Measured properties

Sc0.7Y0.3Ni2B2C (I4/mmm, 298 K) by measurement -> unit cell a = 3.484 Å, c = 10.595 Å
HoIr2 (Fd-3m, C15 Cu2Mg type) by measurement -> unit cell a = 7.49 Å
NiAs (P63/mmc, NiAs type (B8)) by measurement -> unit cell a = 3.638 Å, c = 5.059 Å
YNi2B2C (I4/mmm, 298 K) by measurement -> unit cell c = 10.566 Å
CuSO4(H2O)5 (chalcanthite) by measurement -> unit cell a = 6.116 Å, b = 10.716 Å, c = 5.961 Å
CaPb3Al2Si10O24(OH)6 (P63/mmc, wickenburgite) by measurement -> unit cell a = 8.53 Å, c = 20.16 Å
Ag0.74Mg0.26 (Fm-3m, fcc (cF4)) by measurement -> unit cell a = 4.116 Å
NiRh2Te4 (P-3m1, trigonal, 298 K) by measurement -> unit cell c = 5.457 Å
Pb(OH)Cl (paralaurionite) by measurement -> unit cell a = 10.79 Å, b = 3.98 Å, c = 7.19 Å
YAuSn (P63/mmc, powder, CaIn2 type) by measurement -> unit cell a = 4.63 Å, c = 7.38 Å
RbBr (Fm-3m, rock-salt, 298 K) by measurement -> unit cell a = 6.85 Å
Mg2Ge (Fm-3m, CaF2 type) by measurement -> unit cell a = 6.386 Å
Cu4SnS6 (R-3m) by measurement -> unit cell a = 3.74 Å, c = 32.94 Å
Ho20Ru4I28 (P-43m, 293 K) by measurement -> unit cell a = 12.211 Å
Sr1.7Eu0.3FeMoO6 (Fm-3m, cubic double perovskite, 21.58% Fe/Mo antisite defects) by measurement -> unit cell a = 7.882 Å
CaC2 (C11, face-centred tetragonal cell) by measurement -> unit cell a = 5.48 Å, c = 6.37 Å
LiTiO2 (Fd-3m) by measurement -> unit cell a = 8.376 Å
PbNb2S5 (orthorhombic) by measurement -> unit cell b = 5.777 Å
DyBC (YBC type) by measurement -> unit cell a = 3.384 Å, b = 13.727 Å, c = 3.647 Å
YbFe2O4 (R-3m, 298 K) by measurement -> unit cell a = 3.44 Å, c = 25.2 Å
Pb0.5Ca0.5Fe0.5Ta0.5O3 (ceramic, cubic perovskite) by measurement -> unit cell a = 3.946 Å
NaFeF3 (orthorhombic) by measurement -> unit cell a = 5.495 Å, b = 5.672 Å, c = 7.89 Å
Ni3Sn4 (powder, Ni3Sn4 type) by measurement -> unit cell b = 4.07 Å
Ca6BN5 (orthorhombic) by measurement -> unit cell a = 8.21 Å, b = 9.217 Å, c = 10.567 Å
Ca5(PO4)3F (P63/m, fluorapatite) by measurement -> unit cell a = 9.379 Å, c = 6.883 Å
BaTiO3 (P63/mmc, 6H perovskite) by measurement -> unit cell a = 5.724 Å, c = 13.965 Å
RuNb (P4/mmm, β' martensite, tetragonal, intermediate-temperature phase) by measurement -> unit cell c = 3.332 Å
LiCoPO4 (powder, olivine, hydrothermal from CoCl2, carbon-coated, annealed 700 C) by measurement -> unit cell a = 10.24 Å, b = 5.929 Å, c = 4.727 Å
YC2 (I4/mmm, CaC2 type) by measurement -> unit cell a = 3.661 Å, c = 6.173 Å
B4C (rhombohedral) by measurement -> unit cell a = 5.6 Å, c = 12.07 Å
CuSO4(H2O)5 by measurement -> unit cell a = 6.12 Å, b = 10.69 Å, c = 5.96 Å
H2Pt(OH)6 (monoclinic) by measurement -> unit cell a = 8.47 Å, b = 7.195 Å, c = 7.451 Å